[lab-measured] Fe0.229Ni0.771 (annealed, nominal commercial composition in wt%, 298 K): resistivity = 16 μΩ cm
[lab-measured] CeSb (298 K): resistivity = 177 μΩ cm
[lab-measured] TaB2 (probably sintered sample, 298 K): resistivity = 37 μΩ cm
[lab-measured] Sn (291 K): resistivity = 11 μΩ cm